Reported measurements

Na2N2O2 (303 K) by measurement -> density 2.466 g/cm³
RhP3 by measurement -> density 5.087 g/cm³
Cu2O by measurement -> density 6.1 g/cm³
NiCO3(H2O)6 (hellyerite) by measurement -> density 1.97 g/cm³
Ag (printed as specific gravity) by measurement -> density 10.53 g/cm³
B4C by measurement -> density 2.54 g/cm³
Gd6Si2.5S14 (Dy6Ge2.5S14 type, X-ray density) by measurement -> density 5.04 g/cm³
CaTiSiO5 (sphene) by measurement -> density 3.4 g/cm³